Measurements on Ti (hex) yield a Debye temperature of 380 K.
By experiment, one obtains for IrSb3 (skutterudite) a Debye temperature of 303 K.
Measurements on Ir (fcc, calorimetric, 0 K) yield a Debye temperature of 425 K.
By experiment, one obtains for Zn82Sc13Mg5 (2/1 approximant) a Debye temperature of 235 K.
Measurements on Si yield a Debye temperature of 646 K.
By experiment, one obtains for Cd (fitted to room-temperature data, calorimetric, 298 K) a Debye temperature of 172 K.
Measurements on FeS2 (low-temperature limit, near 0 K, calorimetric) yield a Debye temperature of 637 K.
By experiment, one obtains for La (β, value at 0 K, calorimetric) a Debye temperature of 140 K.